{"formula": "ZnSe (cubic (-43m))", "source": "measured", "static permittivity": 8.1}
{"formula": "La2Ti2O7 (ceramic, perovskite layer)", "source": "measured", "static permittivity": 60}
{"formula": "AlN (ceramic, X-band)", "source": "measured", "static permittivity": 8.9}
{"formula": "Pb0.5Sr0.5Ti0.5Zr0.5O3 (film, perovskite, at 10 kHz, maximum over DC bias sweep, annealed at 650 C, 298 K)", "source": "measured", "static permittivity": 220}
{"formula": "Ta2O5 (293 K)", "source": "measured", "static permittivity": 27}
{"formula": "TiO2 (film, reactively sputtered, 100-200 nm thick)", "source": "measured", "static permittivity": 60}
{"formula": "Pb0.85Ca0.09Sr0.06Ti0.94Fe0.06O3 (ceramic, poled at 6 kV/mm, constant stress, along poling axis, along c)", "source": "measured", "static permittivity": 175}
{"formula": "Y1.5Sm0.5BaZnO5 (at microwave frequency)", "source": "measured", "static permittivity": 16}